Laboratory data

## Ca2Si5N8 (monoclinic)
Measured results
unit cell: a = 14.352 Å, b = 5.61 Å, c = 9.689 Å

## LaNi5 (P6/mmm, powder, CaCu5 type, refined composition La0.98Ni5.03)
Measured results
unit cell: a = 5.016 Å, c = 3.983 Å

## KAuBr4(H2O)2 (H4_19 type)
Measured results
unit cell: a = 9.51 Å, b = 11.93 Å, c = 8.46 Å

## Hg2Br2 (tetragonal)
Measured results
unit cell: a = 4.659 Å, c = 11.132 Å

## LiH (Fm-3m, rock-salt, 6LiH isotopic composition, 298 K)
Measured results
unit cell: a = 4.085 Å

## VO (Fm-3m, NaCl type, varies with oxygen content, 1073 K)
Measured results
unit cell: a = 4.062 Å

## KAlSi3O8 (microcline)
Measured results
unit cell: a = 8.57 Å, b = 12.98 Å, c = 7.22 Å

## PbSe (Fm-3m, NaCl type)
Measured results
unit cell: a = 6.15 Å

## FeSi2 (tetragonal)
Measured results
unit cell: a = 2.69 Å, c = 5.134 Å

## Y3C0.9 (Pm-3m, Fe4N type)
Measured results
unit cell: a = 5.068 Å

## MgH2 (P42/mnm, rutile, 298 K)
Measured results
unit cell: a = 4.517 Å, c = 3.021 Å

## Tl2CoF4 (I4/mmm, K2MgF4 type)
Measured results
unit cell: a = 4.1 Å, c = 14.1 Å

## BaCu8P4 (I4/m)
Measured results
unit cell: a = 10.192 Å, c = 3.878 Å

## Er (P63/mmc, hcp, 293 K)
Measured results
unit cell: c = 5.599 Å

## BSr2Ca4Cu5O13 (tetragonal)
Measured results
unit cell: a = 3.837 Å, c = 20.22 Å

## BaSrMgTeO6 (Fm-3m, powder, double perovskite, 298 K)
Measured results
unit cell: a = 8.018 Å

## KOH(H2O) (setting P1121/a, unique axis c, gamma 109.7 deg)
Measured results
unit cell: a = 7.887 Å, b = 5.837 Å, c = 5.851 Å

## Ar (Fm-3m, fcc)
Measured results
unit cell: a = 5.31 Å

## Mn3AlCrGe3O12 (Ia-3d, garnet)
Measured results
unit cell: a = 11.973 Å

## Cs2LiYCl6 (Fm-3m, elpasolite (cubic K2NaAlF6 type))
Measured results
unit cell: a = 10.479 Å

## CeAl11O18 (P63/mmc)
Measured results
unit cell: a = 5.558 Å, c = 22.012 Å

## AlB12 (orthorhombic, 396 atoms per cell)
Measured results
unit cell: a = 16.573 Å, b = 17.51 Å, c = 10.144 Å

## Pb4As2S6ICl (mutnovskite, orthorhombic)
Measured results
unit cell: a = 11.543 Å

## Cs4C60 (bct)
Measured results
unit cell: a = 12.057 Å, c = 11.443 Å

## HfSi2
Measured results
unit cell: a = 3.7 Å, b = 14.49 Å, c = 3.65 Å

## Fe2O3 (maghemite)
Measured results
unit cell: a = 8.34 Å

## WS2 (trigonal prismatic coordination)
Measured results
unit cell: a = 3.154 Å

## H2O (P42/nmc, ice VI, metastable at atmospheric pressure, 110 K)
Measured results
unit cell: a = 6.27 Å, c = 5.79 Å

## Mn (face-centred tetragonal)
Measured results
unit cell: a = 3.77 Å

## N2 (Pa-3, α-N)
Measured results
unit cell: a = 5.659 Å

## CuTeO3(H2O)2 (teineite)
Measured results
unit cell: a = 6.634 Å, b = 9.597 Å, c = 7.428 Å

## CaZnF4 (scheelite type)
Measured results
unit cell: a = 5.323 Å, c = 11.012 Å